Experimental results

By experiment, one obtains for Zn3(AsO3)2 (at 589 nm, reinerite, greatest principal value) a refractive index of 1.82.
By experiment, one obtains for Mg3Si4O10(OH)2 (powder, at 589 nm, talc, single value for birefringent pigment powder) a refractive index of 1.6.
Measurements on NH4H2PO4 (at 579.065 nm, along c) yield a refractive index of 1.4793.
By experiment, one obtains for Zn3(PO4)2(H2O)4 (at 589 nm, hopeite, least principal value) a refractive index of 1.574.